Measured properties

compound, source, refractive index
"As32S34Se34 (amorphous, film, at 1550 nm, as-deposited, unexposed, 125 nm thick)", experimental, 2.44
"Ge (amorphous, at 1152 nm, ion-implanted amorphous layer, at annealing temperatures, 573 to 813 K)", experimental, 5.34
Ge (at 546.1 nm), experimental, 5.3
"NaI (at 415 nm, Tl-doped)", experimental, 1.82